{"formula": "Rb2KC60 (powder, fcc, nominal composition, sample 1)", "source": "experimental", "superconducting temperature [K]": 24.4}
{"formula": "LaRhSn (P-62m, ZrNiAl type, along a)", "source": "experimental", "superconducting temperature [K]": 1.9}
{"formula": "YBa2Cu3O6.8 (powder)", "source": "experimental", "superconducting temperature [K]": 81}
{"formula": "Tl2Ba2Ca2Cu3O10 (I4/mmm, 2223)", "source": "experimental", "superconducting temperature [K]": 127}
{"formula": "VRu (CsCl type)", "source": "experimental", "superconducting temperature [K]": 5}
{"formula": "NbO (NaCl type, highest for the substance)", "source": "experimental", "superconducting temperature [K]": 1.25}
{"formula": "La (Fm-3m, fcc)", "source": "experimental", "superconducting temperature [K]": 6.06}
{"formula": "B2Ir3La (CaCu5 type)", "source": "experimental", "superconducting temperature [K]": 1.65}
{"formula": "Ti0.65Hf0.1Nb0.25 (homogenized and cold-worked 99.9%, approximate)", "source": "experimental", "superconducting temperature [K]": 6.8}
{"formula": "Mo6Se8", "source": "experimental", "superconducting temperature [K]": 6.5}
{"formula": "KFe2As2 (approximate)", "source": "experimental", "superconducting temperature [K]": 3.5}
{"formula": "ErRh4B4 (polycrystal, upper transition of reentrant superconductor)", "source": "experimental", "superconducting temperature [K]": 8.67}
{"formula": "YBa2Cu3O7 (orthorhombic, oxygen content close to 7)", "source": "experimental", "superconducting temperature [K]": 93}
{"formula": "Tl2Ba2Ca3Cu4O12 (I4/mmm, highest Tc, O12+delta)", "source": "experimental", "superconducting temperature [K]": 119}
{"formula": "YBa2Cu3O6.74", "source": "experimental", "superconducting temperature [K]": 63.8}
{"formula": "Nb2Pt", "source": "experimental", "superconducting temperature [K]": 4.2}
{"formula": "HgBa2Ca2Cu3O8 (oxygen content 8+delta, delta not stated; highest value at ambient pressure)", "source": "experimental", "superconducting temperature [K]": 135}
{"formula": "TiOsP (P-62m, C22 (Fe2P type))", "source": "experimental", "superconducting temperature [K]": 1.2}
{"formula": "V3Al (Pm-3n, film, A15)", "source": "experimental", "superconducting temperature [K]": 12}
{"formula": "Lu1.2Mo6S8 (Chevrel)", "source": "experimental", "superconducting temperature [K]": 2}
{"formula": "Y9Co7", "source": "experimental", "superconducting temperature [K]": 2}
{"formula": "Ba2YCu3O6.6 (polycrystal, approximate plateau value for oxygen content 6.6-6.7, orthorhombic, oxygen removed by Zr-gettered anneal)", "source": "experimental", "superconducting temperature [K]": 60}
{"formula": "Sr2RuO4 (approximate)", "source": "experimental", "superconducting temperature [K]": 1.5}
{"formula": "Nb67Hf11Ti11Zr11 (Im-3m, film, bcc, 100 nm thick)", "source": "experimental", "superconducting temperature [K]": 2.73}